Measured properties

[experimental] Cu (sublimation to monatomic vapour, 298 K): cohesive energy = 81 kcal/mol
[experimental] Dy (heat of sublimation at 25 C, 298 K): cohesive energy = 70.038 kcal/mol